Experimental results

As measured, Mg6.6Fe0.4(SiO4)3F(OH) (humite) is found to have a unit cell of a = 4.741 Å, b = 10.258 Å, c = 20.853 Å.